Measured properties

Y by measurement -> Poisson's ratio 0.246
Cu (polycrystal, cold-drawn, 298 K) by measurement -> Poisson's ratio 0.34
Si by measurement -> Poisson's ratio 0.262
W by measurement -> Poisson's ratio 0.26
H2O (hexagonal ice, Hill average from single-crystal elastic constants, 200 K) by measurement -> Poisson's ratio 0.328
Ag by measurement -> Poisson's ratio 0.367
AlB12 by measurement -> Poisson's ratio 0.077
MgBaF4 (orthorhombic, Hill average of single-crystal constants, 293 K) by measurement -> Poisson's ratio 0.269
Si3N4 (ceramic, pressureless sintered, 298 K) by measurement -> Poisson's ratio 0.23
U (α, sigma12, transverse strain along [010], along [100]) by measurement -> Poisson's ratio 0.243
W (wire) by measurement -> Poisson's ratio 0.29
Pd16Ni64P20 (amorphous) by measurement -> Poisson's ratio 0.4
Mg2Al4Si5O18 (ceramic, cordierite, 296 K) by measurement -> Poisson's ratio 0.31
Au5Sn (R3) by measurement -> Poisson's ratio 0.4
Fe0.9985W0.0015 (minor C, Si, Mn, 0.27% Ni impurities, 298 K) by measurement -> Poisson's ratio 0.32
WC (hexagonal) by measurement -> Poisson's ratio 0.18
Ti (673 K) by measurement -> Poisson's ratio 0.345
Si3N4 (P63, polycrystal, β) by measurement -> Poisson's ratio 0.27
Ho (hcp) by measurement -> Poisson's ratio 0.237
SiC (P63mc, 4H, 298 K) by measurement -> Poisson's ratio 0.21
Tm by measurement -> Poisson's ratio 0.217
CaCO3 (R-3c, calcite, Hill average of single-crystal stiffnesses, 298 K) by measurement -> Poisson's ratio 0.317
MgO by measurement -> Poisson's ratio 0.175
SiC (298 K) by measurement -> Poisson's ratio 0.22